formula	monoclinic angle β (lab-measured) [°]
ICl2AlCl4 (monoclinic)	99.1
Ca(PO3)2 (β)	90.394
Gd2(OH)4SO4(H2O)2 (powder)	90.064
CaSO4(H2O)2 (gypsum)	113.83
UO2CrO4(H2O)5.5	94.19
SnCl4 (SnBr4 type, monoclinic, 234 K)	102.25
Ca5Si2O7(CO3)2 (tilleyite)	105.17
La2GeS5 (monoclinic)	101.39
Ba5Ga2Ge3Te12 (monoclinic)	91.829
Sc0.82Ba1.27F5 (α, α-SrFeF5 type)	102.5
YBO3 (H-YBO3 (high-temperature, vaterite-type))	115.4
MgB3O3(OH)5(H2O)5 (inderite, synthetic)	104.5
K3B5PO10(OH)3 (monoclinic)	95.71
NO (monoclinic, N2O2 dimers, 98 K)	127.9
Co(NH3)4(CO3)(NO3)(H2O)0.5	91.41
K0.62Na0.28Fe0.30Mg2.00Al1.76Cr0.11Ti0.06Si2.67O10(OH)2 (powder, phlogopite, natural crystal, microprobe composition)	95.9